Experimental results

Experiments find that Ni (for Cu) has an activation energy of diffusion of 257.9 kJ/mol.
Experiment gives Fe0.55Mn0.45 (γ, chemical interdiffusion coefficient, for Mn, 1283 to 1523 K) an activation energy of diffusion of 291 kJ/mol.
Experiment gives KCl (for K, 673 to 973 K) an activation energy of diffusion of 82.1 kJ/mol.
Experiment gives Na (for Na) an activation energy of diffusion of 42.22 kJ/mol.